Laboratory data

In the laboratory, Mg2Al4Si5O18 (Cccm, low cordierite, 298 K) shows a density of 2.508 g/cm³.
According to lab measurements, Ho2Si2O7 (powder, type C (monoclinic)) has a density of 5.68 g/cm³.
According to lab measurements, Pb(UO2)2(VO4)2(H2O)5 (Pbcn, curienite) has a density of 4.88 g/cm³.
In the laboratory, Sr(ReO4)2(H2O)2 shows a density of 4.82 g/cm³.
According to lab measurements, Ru3Be17 has a density of 4.158 g/cm³.
According to lab measurements, Ce (Im-3m, δ (bcc), 1000 K) has a density of 6.65 g/cm³.
According to lab measurements, Kr (fcc, solid) has a density of 2.826 g/cm³.
According to lab measurements, CuSe (hexagonal) has a density of 5.99 g/cm³.
In the laboratory, Fe (Im-3m, bcc, 298 K) shows a density of 7.85 g/cm³.
In the laboratory, CsCdTmTe3 (orthorhombic, X-ray density) shows a density of 6.036 g/cm³.
In the laboratory, CaCO3 (natural, ground) shows a density of 2.7 g/cm³.
According to lab measurements, MnSO4(H2O)2 (specific gravity, 288 K) has a density of 2.526 g/cm³.
According to lab measurements, Sb (R-3m, α, rhombohedral, 298 K) has a density of 6.697 g/cm³.
In the laboratory, Mg2Al2SiO5(OH)4 (amesite, specific gravity) shows a density of 2.8 g/cm³.
In the laboratory, Na2SO4 (Fddd, thenardite) shows a density of 2.68 g/cm³.
In the laboratory, NbC (cubic, theoretical (fully dense)) shows a density of 7.8 g/cm³.
In the laboratory, Al (theoretical full density) shows a density of 2.7 g/cm³.
According to lab measurements, Mn (δ, body-centered cubic, 1416 K) has a density of 6.28 g/cm³.
In the laboratory, As2O3 (cubic) shows a density of 3.87 g/cm³.
In the laboratory, La (α hcp, 293 K) shows a density of 6.174 g/cm³.
According to lab measurements, TlI (yellow) has a density of 7.09 g/cm³.
According to lab measurements, Pt (nominal density) has a density of 21.45 g/cm³.
In the laboratory, V (cubic) shows a density of 6 g/cm³.
According to lab measurements, LaB6 (nominal MB6, borothermal reduction) has a density of 4.717 g/cm³.